Values from experiment

When SnO2 (approximate value) is measured, the band gap is 3.5 eV.

When AgPbBiSe0.5Te2.5 (cubic) is measured, the band gap is 0.25 eV.

Researchers measured ZnS (300 K) and found that its band gap is 3.56 eV.

When In0.11Ga0.89N (film, from A1(LO) resonance profile, compositionally inhomogeneous alloy, resonant Raman scattering, 298 K) is measured, the band gap is 3.15 eV.